Experimental results

Measurements on Mn (γ, face-centered cubic, 1373 K) yield a density of 6.37 g/cm³.
By experiment, one obtains for ReSi (P213, cubic) a density of 13.08 g/cm³.
By experiment, one obtains for ZrO2 (cubic) a density of 6.21 g/cm³.
Measurements on Cu2Se yield a density of 6.7 g/cm³.
Measurements on Np (given as specific gravity, 293 K) yield a density of 20.25 g/cm³.
Measurements on ZrSiO4 (zircon, natural, 1.52 wt% HfO2) yield a density of 4.67 g/cm³.
Measurements on NH4Al(SO4)2(H2O)12 (cubic, 298 K) yield a density of 1.642 g/cm³.
Measurements on BaTiO3 (ceramic) yield a density of 5.7 g/cm³.
Measurements on PbMnO2(OH) (quenselite) yield a density of 6.84 g/cm³.
By experiment, one obtains for C (Fd-3m, diamond) a density of 3.51 g/cm³.
Measurements on Mg3SiO4F2 (Pnma, norbergite) yield a density of 3.186 g/cm³.
By experiment, one obtains for Cu5(SiO3)4(OH)2 (Pbca, shattuckite, calculated from X-ray cell) a density of 4.128 g/cm³.
Measurements on Pb(OH)I (iodolaurionite, specific gravity, 288 K) yield a density of 6.827 g/cm³.
By experiment, one obtains for PbSO4 (anglesite, typical average for mineral) a density of 6.3 g/cm³.
By experiment, one obtains for K2CuCl2SO4 (Pnma, chlorotionite) a density of 2.69 g/cm³.
Measurements on Ca0.92Na0.08FFeAs (P4/nmm, ZrCuSiAs type) yield a density of 4.84 g/cm³.
By experiment, one obtains for CuInS2 (I-42d, roquesite, chalcopyrite type, from X-ray cell) a density of 4.74 g/cm³.
By experiment, one obtains for KHSO4 a density of 2.3 g/cm³.
By experiment, one obtains for NaH (relative density) a density of 1.39 g/cm³.
Measurements on Cu3AsS4 (luzonite, 299 K) yield a density of 4.48 g/cm³.
Measurements on FeSb2 (Pnn2, marcasite type) yield a density of 8.09 g/cm³.
By experiment, one obtains for Y4Si3O12 (hexagonal) a density of 4.39 g/cm³.
By experiment, one obtains for Mg1.25Mn0.75ZnSiO4(OH)2 (Cmce, gerstmannite, calculated from X-ray cell) a density of 3.66 g/cm³.
Measurements on Pb0.92La0.08(Zr0.9Ti0.1)0.98O3 (ceramic) yield a density of 7.83 g/cm³.